Reported measurements

Task: give the experimental result for (NaSiAlO4)2(H2O) (at 589 nm, orthorhombic, least principal value).
Answer: refractive index 1.5

Q: What refractive index has been measured for KBr (at 3000 nm)?
A: 1.5.

Q: What refractive index has been measured for Na2Fe(SO4)2(OH)(H2O) (at 589 nm, metasideronatrite, least principal value)?
A: 1.5.

Q: What refractive index has been measured for Ge (at 10600 nm, 298 K)?
A: 4.

Q: What refractive index has been measured for CdS (at 532 nm)?
A: 2.6.

Q: What refractive index has been measured for KTaO3 (2 to 77 K)?
A: 2.2.

Task: give the experimental result for CaSiO3 (at 589 nm, wollastonite, triclinic, mean index).
Answer: refractive index 1.6

Q: What refractive index has been measured for NaF (film, evaporated, visible range)?
A: 1.3.

Q: What refractive index has been measured for Pt (at 4762 nm)?
A: 5.

Task: give the experimental result for KH2PO4 (at 546 nm, -42m, in the basal plane).
Answer: refractive index 1.5

Q: What refractive index has been measured for LiNbO3 (at 577 nm, in the basal plane)?
A: 2.3.

Task: give the experimental result for Ge (amorphous, film, low-photon-energy limit).
Answer: refractive index 4

Task: give the experimental result for Na1.67Mg0.67Al10.33O17 (β''-alumina, along c).
Answer: refractive index 1.6

Task: give the experimental result for Cu2Mg2(PO4)2(OH)2(H2O)5 (at 589 nm, nissonite, least principal value).
Answer: refractive index 1.6

Q: What refractive index has been measured for Ba0.5Sr0.5TiO3 (film, at 470 nm, 298 K)?
A: 2.5.

Q: What refractive index has been measured for MgFe(SO4)2(OH)(H2O)7 (P21/c, at 589 nm, botryogen, middle principal value)?
A: 1.5.

Q: What refractive index has been measured for LaF3 (film, at 300 nm)?
A: 1.6.

Q: What refractive index has been measured for BaSO4 (Pnma, at 589 nm, barite, single value)?
A: 1.6.

Q: What refractive index has been measured for Pb3Bi0.1Nb2O8.15 (along c)?
A: 2.6.

Q: What refractive index has been measured for Pb5(PO4)3Cl (at 589 nm, pyromorphite, single listed index)?
A: 2.1.

Q: What refractive index has been measured for PbNb4O11 (at 1064.2 nm, least principal value)?
A: 2.3.

Q: What refractive index has been measured for MgS (at 589 nm, 298 K)?
A: 2.3.

Task: give the experimental result for Ti (film, at 1500 nm, indicative, varies with preparation).
Answer: refractive index 3.7

Q: What refractive index has been measured for TiO2 (film, at 640 nm, ALD film, 60 nm thick, 298 K)?
A: 2.4.